Values from experiment

- Al2(SO4)3(H2O)18 (at 589 nm, alunogen, least principal value): refractive index (measured) 1.475
- AuSbTe2 (Fm-3m, film, at 650 nm, rock salt): refractive index (measured) 3.1
- SiO2 (at 2172 nm, quartz, relative to air, along c, 291 K): refractive index (measured) 1.5261
- KCl (long-wavelength electronic limit n_inf, extrapolated): refractive index (measured) 1.475
- BN (F-43m, sphalerite, average between LO phonon and gap (n infinity), 298 K): refractive index (measured) 2.1
- Ca2B6O11(H2O)5 (at 589 nm, colemanite, mean over optical directions): refractive index (measured) 1.6
- GeS3 (amorphous, at 589 nm): refractive index (measured) 2.132
- SiO2 (at 589 nm, quartz (class 32), in the basal plane): refractive index (measured) 1.544
- AgBr (at 589 nm, bromargyrite): refractive index (measured) 2.252
- BaS2O6(H2O)4 (at 589 nm, middle principal value): refractive index (measured) 1.532
- Al2(SO4)3(H2O)14 (at 589 nm, meta-alunogen, greatest principal value): refractive index (measured) 1.491
- Ca5CO3(SiO4)2 (at 589 nm, β, greatest principal value): refractive index (measured) 1.679
- CaCO3 (μ-CaCO3 (vaterite), along c): refractive index (measured) 1.65
- Y2O3 (film, at 550 nm, listed at 523 K, probably substrate temperature): refractive index (measured) 1.87
- CoSO4(H2O)5 (at 589 nm, cobalt-chalcanthite, triclinic (?), least principal value): refractive index (measured) 1.531
- Bi2Te3 (at 8500 nm): refractive index (measured) 10
- ZnS (at 589 nm, wurtzite): refractive index (measured) 2.356
- YAlO3 (Nd-doped, along c): refractive index (measured) 1.94
- Na1.55K0.35Mg1.64Ca0.07Sr0.04Ba0.07Fe0.04Al5.81Si30.22O72(H2O)21.01 (at 589 nm, ferrierite, natural sample, analysed composition, greatest principal value): refractive index (measured) 1.483
- FeCr2O4 (Fd-3m, at 589 nm, chromite): refractive index (measured) 2.1
- MgF2 (at 590 nm, in the basal plane): refractive index (measured) 1.38
- Ni6Fe2(SO4)(OH)16(H2O)7 (at 589 nm, hydrohonessite, in the basal plane): refractive index (measured) 1.63
- Pd2Si (at 619.9 nm, hexagonal, along c): refractive index (measured) 2.564
- SnO2 (P42/mnm, at 589 nm, cassiterite, natural mineral): refractive index (measured) 2
- H2O (at 6100 nm, ice, 150 K): refractive index (measured) 1.25
- CrPO4(H2O)6 (at 589 nm, triclinic, least principal value): refractive index (measured) 1.568
- PbCO3 (at 589 nm, cerussite, single listed value): refractive index (measured) 2.08
- SiO2 (at 589 nm, β-quartz (low-temperature, trigonal), in the basal plane): refractive index (measured) 1.544
- Be3Al2Si6O18 (beryl, emerald gemstone): refractive index (measured) 1.58
- GaN (P63mc, wurtzite): refractive index (measured) 2.54
- BeO (ceramic, at wavelengths 0.88-5 mm): refractive index (measured) 2.583
- ZnS (film, near-IR): refractive index (measured) 2.26